[measured] CdSe (P63mc, wurtzite): stacking-fault energy = 0.014 J/m²
[measured] Ag0.91Zn0.09 (intrinsic fault, 298 K): stacking-fault energy = 0.016 J/m²
[measured] Al2O3 ((11-20) face, isolated partial-dislocation pair in deformed crystal): stacking-fault energy = 0.28 J/m²
[measured] Au (intrinsic fault): stacking-fault energy = 0.032 J/m²